Experimental results

According to lab measurements, CoO (annealed in air, for O) has a diffusion prefactor D0 of 50 cm²/s.
In the laboratory, GaP (intrinsic, P4 pressure about 1 atm, for Ga, 1273 to 1463 K) shows a diffusion prefactor D0 of 2 cm²/s.
In the laboratory, GaAs (for Co, 1073 to 1273 K) shows a diffusion prefactor D0 of 500 cm²/s.
In the laboratory, CuZn (β, ordered, 45.65-48.1 at.% Zn, curved Arrhenius plot, linear approximation, for Cu, 537 to 653 K) shows a diffusion prefactor D0 of 80 cm²/s.
In the laboratory, Si (interstitial diffusion, intrinsic Si, for Mn, 287 to 363 K) shows a diffusion prefactor D0 of 0.0024 cm²/s.
In the laboratory, InAs (F-43m, zinc blende, for Mg, 873 to 1173 K) shows a diffusion prefactor D0 of 1.98e-06 cm²/s.
In the laboratory, Co0.1Ni0.9 (chemical interdiffusion, for Ni, 1153 to 1573 K) shows a diffusion prefactor D0 of 1.94 cm²/s.
According to lab measurements, Fe (Im-3m, ferrite (bcc), for Al) has a diffusion prefactor D0 of 0.1 cm²/s.
According to lab measurements, Ge (for Ge) has a diffusion prefactor D0 of 21.3 cm²/s.
In the laboratory, Fe (fcc, for Fe) shows a diffusion prefactor D0 of 0.49 cm²/s.
In the laboratory, Cr (bcc, for Cr, 1073 to 1446 K) shows a diffusion prefactor D0 of 1280 cm²/s.
In the laboratory, Fe (Im-3m, ferrite (α), for Si) shows a diffusion prefactor D0 of 8 cm²/s.
According to lab measurements, Al2O3 (for Na, 1496 to 2023 K) has a diffusion prefactor D0 of 0.02 cm²/s.
According to lab measurements, Ti (polycrystal, β, lower-energy term of two, for Nb, 1273 to 1873 K) has a diffusion prefactor D0 of 0.005 cm²/s.
In the laboratory, Ti (Im-3m, β, above about 1200 C, for Zr) shows a diffusion prefactor D0 of 0.0047 cm²/s.
In the laboratory, Ge (combined data cover 730-930 C, for Ge) shows a diffusion prefactor D0 of 10.8 cm²/s.